Values from experiment

compound & method & transition pressure [kbar] \\
\hline
CeP (Fm-3m, B1, to B2 structure, midpoint of hysteresis) & experiment & 150 \\
Fe (pressure calibration point) & experiment & 131 \\
RbBr (Fm-3m, Fm3m (NaCl structure), to Pm3m (CsCl structure), on compression) & experiment & 4.9 \\
Sb (to unspecified high-pressure phase, 298 K) & experiment & 83.3 \\
CaSO4 (anhydrite (β), to unspecified high-pressure phase, sluggish) & experiment & 19.6 \\
Fe (α, to high-pressure phase, labelled γ in source, 293 K) & experiment & 133 \\
AlP (to unidentified structure, possibly face-centred cubic) & experiment & 170 \\
Sn (I41/amd, β-Sn, to simple body-centered tetragonal; approximate) & experiment & 100 \\
Bi (I, to Bi II, equilibrium, 298 K) & experiment & 25.49 \\
Fe (shock-induced, T is initial temperature, 78 K) & experiment & 150 \\
FeCl2 (R-3m, powder, rhombohedral, to FeBr2-type structure (P-3m1)) & experiment & 5.7 \\
Cs (isostructural transition) & experiment & 42.5 \\
SiO2 (β quartz, to α quartz, 899 K) & experiment & 2 \\
S4N4 (second-order transition, to unspecified structure, 295 K) & experiment & 7 \\
SiO2 (coesite, to stishovite, approximate, 298 K) & experiment & 80 \\
BaRuO3 (9R, to 4H, 1273 K) & experiment & 15 \\